Measured properties

## Cu12Sb4S13 (tetrahedrite, 299 K)
Experimental results
density: 5.024 g/cm³

## Br (solid, solid at melting point, 265.9 K)
Experimental results
density: 3.937 g/cm³

## Na2ZnGe2S6 (monoclinic, calculated from X-ray cell)
Experimental results
density: 2.947 g/cm³

## SrSn2.05Pb0.95 (P63/mmc, PuAl3 type, X-ray density)
Experimental results
density: 7.46 g/cm³

## B4C (over 99% pure)
Experimental results
density: 2.51 g/cm³

## V2GeC
Experimental results
density: 6.5 g/cm³

## GaAs (F-43m, zincblende, 300 K)
Experimental results
density: 5.315 g/cm³

## Pr3Ge2S8I (monoclinic, X-ray density)
Experimental results
density: 4.644 g/cm³

## CuO (298 K)
Experimental results
density: 6.5 g/cm³

## ZrH2 (tetragonal, 298 K)
Experimental results
density: 5.61 g/cm³

## Zr0.897Y0.206O2.103 (Fm-3m, fluorite, X-ray density, 298 K)
Experimental results
density: 5.91 g/cm³

## Y5S7
Experimental results
density: 4.09 g/cm³